Measurements on SiO2 (amorphous, 273 to 373 K) yield a linear thermal expansion coefficient of 0.4 10⁻⁶/K.
Measurements on Pr0.7Sr0.3MnO3 yield a linear thermal expansion coefficient of 12.4 10⁻⁶/K.